{"formula": "NaAl(SO4)2(H2O)6 (tamarugite)", "source": "experimental", "density [g/cm³]": 2.04}
{"formula": "AlP (F-43m, zincblende, calculated from crystal structure)", "source": "experimental", "density [g/cm³]": 2.424}
{"formula": "Cu2CoGeSe4 (tetragonal)", "source": "experimental", "density [g/cm³]": 5.57}
{"formula": "Si3N4 (ceramic, α, hot pressed)", "source": "experimental", "density [g/cm³]": 3.2}
{"formula": "MgSiO3 (enstatite)", "source": "experimental", "density [g/cm³]": 3.194}
{"formula": "H2O (amorphous, low-density amorphous ice, 110 K)", "source": "experimental", "density [g/cm³]": 0.94}
{"formula": "(NH4)2H2P2O7 (P21/c, γ, monoclinic)", "source": "experimental", "density [g/cm³]": 1.89}
{"formula": "Pb6Ca4Si6O21Cl2 (nasonite, measured specific gravity, natural mineral)", "source": "experimental", "density [g/cm³]": 5.55}
{"formula": "Ru (hexagonal close packed)", "source": "experimental", "density [g/cm³]": 12.2}
{"formula": "Ge (fcc lattice)", "source": "experimental", "density [g/cm³]": 5.324}
{"formula": "LiNH2", "source": "experimental", "density [g/cm³]": 1.21}
{"formula": "Ba2Ti9O20 (P-1, triclinic, calculated from X-ray cell)", "source": "experimental", "density [g/cm³]": 4.61}
{"formula": "Fe0.513Co0.487 (nominal 50% Co by weight)", "source": "experimental", "density [g/cm³]": 8.3}
{"formula": "Po (298 K)", "source": "experimental", "density [g/cm³]": 9.2}
{"formula": "Be2B (cubic, theoretical density)", "source": "experimental", "density [g/cm³]": 1.89}
{"formula": "Am (300 K)", "source": "experimental", "density [g/cm³]": 13.6}
{"formula": "PdBe", "source": "experimental", "density [g/cm³]": 8.54}
{"formula": "Ba3Cu0.4Zn1.2Mn0.4Fe24O41 (P63/mmc, ceramic, Z-type hexaferrite, 298 K)", "source": "experimental", "density [g/cm³]": 5.37}
{"formula": "Nb2N (32.4 at.% N, nitrided powder, 300 K)", "source": "experimental", "density [g/cm³]": 8.33}
{"formula": "Eu2O3 (C2/m, B-type, monoclinic, theoretical (fully dense))", "source": "experimental", "density [g/cm³]": 7.951}
{"formula": "Ta (fibre, from specific gravity)", "source": "experimental", "density [g/cm³]": 16.6}
{"formula": "CaAl2Si2O8 (anorthite, natural sample, 98.0 mol% anorthite)", "source": "experimental", "density [g/cm³]": 2.749}
{"formula": "ZnP2 (P21/c, β, monoclinic)", "source": "experimental", "density [g/cm³]": 3.55}
{"formula": "Po (α)", "source": "experimental", "density [g/cm³]": 9.14}